Experiments find that MoS2 (hexagonal, 298 K) has a standard entropy of 63 J/(mol K). Experiment gives Hg2F2 (tetragonal, 298 K) a standard entropy of 161 J/(mol K). Experiments find that Sb (298 K) has a standard entropy of 46 J/(mol K). Experiments find that Na2HPO4(H2O)12 (298 K) has a standard entropy of 622 J/(mol K). Experiments find that Mg2V2O7 (298 K) has a standard entropy of 200 J/(mol K). Experiments find that GdF3 (orthorhombic, 298 K) has a standard entropy of 115 J/(mol K). Experiments find that TiCl3 (298 K) has a standard entropy of 140 J/(mol K). Experiment gives Fe3O4 (Fd-3m, magnetite, 298 K) a standard entropy of 151 J/(mol K). Experiment gives C (standard state of the element, 298 K) a standard entropy of 6 J/(mol K). Experiments find that NdBr3 (298.15 K) has a standard entropy of 194 J/(mol K). Experiments find that NH4VO3 (298 K) has a standard entropy of 141 J/(mol K). Experiments find that UO2F2 (international joules, from measured heat capacity, 298.16 K) has a standard entropy of 136 J/(mol K). Experiments find that K2Si2O5 (monoclinic, 298 K) has a standard entropy of 191 J/(mol K). Experiments find that SrZrO3 (298 K) has a standard entropy of 115 J/(mol K). Experiment gives KReO4 (I41/a, 298 K) a standard entropy of 168 J/(mol K). Experiment gives TiC (298 K) a standard entropy of 25 J/(mol K).